Q: What Schottky barrier for electrons has been measured for SiO2 (amorphous, film, thermal oxide on (100) Si, with Al)?
A: 3.15 eV.

Task: give the experimental result for Si (amorphous, film, hydrogenated a-Si:H, +0.2 V bias, back illumination, with Pd).
Answer: Schottky barrier for electrons 1 eV

Task: give the experimental result for ZnO ((0001) face, O-terminated, n-type, with Pd).
Answer: Schottky barrier for electrons 1.14 eV

Q: What Schottky barrier for electrons has been measured for ZnO (n-type, UV-ozone cleaned, e-beam Pt, ideality factor 1.5, with Pt)?
A: 0.7 eV.

Q: What Schottky barrier for electrons has been measured for SiC (4H, deposited exfoliated graphene contact, n-type epilayer, average of local values, with C)?
A: 0.85 eV.

Q: What Schottky barrier for electrons has been measured for GaAs (film, 1e+16 carriers per cm³, MOCVD-grown GaAs, metal deposited in UHV, with Ta)?
A: 0.78 eV.

Q: What Schottky barrier for electrons has been measured for TiO2 (approximate, with Au)?
A: 1.1 eV.

Q: What Schottky barrier for electrons has been measured for GaP (with Al)?
A: 1 eV.

Q: What Schottky barrier for electrons has been measured for GaAs (n-type, with Pt)?
A: 0.85 eV.

Q: What Schottky barrier for electrons has been measured for Ga2O3 (C2/m, (010) face, β, unetched surface, Schottky diode, with Pt)?
A: 1.49 eV.

Task: give the experimental result for GaN (film, 42 nm Au film, with Au).
Answer: Schottky barrier for electrons 1.03 eV

Q: What Schottky barrier for electrons has been measured for SiC (P63mc, (000-1) face, 6H, n-type, C-terminated, annealed at 150 C, with Cu)?
A: 1.6 eV.

Task: give the experimental result for InP (n-type, approximate value, with Au).
Answer: Schottky barrier for electrons 0.5 eV

Task: give the experimental result for ZnO (vacuum-cleaved surface, with Au, 298 K).
Answer: Schottky barrier for electrons 0.65 eV

Q: What Schottky barrier for electrons has been measured for GaAs (I-V or photoemission, electrochemically deposited Pt, highest reported, with Pt)?
A: 1.07 eV.

Q: What Schottky barrier for electrons has been measured for Al2O3 (film, oxide by thermal oxidation in air at 300 C, with Al)?
A: 2.45 eV.

Q: What Schottky barrier for electrons has been measured for GaP (n-type, highest reported value, with Ag, 300 K)?
A: 1.2 eV.

Q: What Schottky barrier for electrons has been measured for Si (n-type Si, with IrSi)?
A: 0.95 eV.

Q: What Schottky barrier for electrons has been measured for SiC (P63mc, (0001) face, 4H, laterally homogeneous, image-force corrected, with Ti)?
A: 1.14 eV.

Q: What Schottky barrier for electrons has been measured for GaAs ((110) face, n-type, air-exposed surface, after annealing, with Al, 298 K)?
A: 0.83 eV.

Task: give the experimental result for ZnO (film, with Ni).
Answer: Schottky barrier for electrons 0.613 eV

Q: What Schottky barrier for electrons has been measured for GaAs (with W)?
A: 0.8 eV.

Q: What Schottky barrier for electrons has been measured for GaAs (as deposited, unannealed, approximate value, with Ti)?
A: 0.82 eV.

Task: give the experimental result for GaN (with Pd).
Answer: Schottky barrier for electrons 0.93 eV

Q: What Schottky barrier for electrons has been measured for Ga2O3 (C2/m, β, unintentionally doped, e-beam evaporated contact, ideality factor 2.68, with W)?
A: 1.05 eV.

Task: give the experimental result for GaAs ((110) face, n-type, cleaved surface air-exposed before Ag deposition, after annealing at 405 C in N2, leaky diode, with Ag).
Answer: Schottky barrier for electrons 0.79 eV

Q: What Schottky barrier for electrons has been measured for ZnO (organic solvent cleaned, ideality factor 2.0, with Pd)?
A: 0.74 eV.

Task: give the experimental result for GaN (film, 7.6e+14 carriers per cm³, Ga-face, homoepitaxial, ideality factor 1.03, with Ni, 298 K).
Answer: Schottky barrier for electrons 0.81 eV

Task: give the experimental result for Si (n-type, silicide contact, with MoSi2).
Answer: Schottky barrier for electrons 0.55 eV

Task: give the experimental result for CdTe (n-type; average where reported values spread, with Pd, 300 K).
Answer: Schottky barrier for electrons 0.86 eV

Task: give the experimental result for ZnO (n-type, with Au).
Answer: Schottky barrier for electrons 0.77 eV

Q: What Schottky barrier for electrons has been measured for MoS2 (3 nm thick flake, with Pd)?
A: 0.23 eV.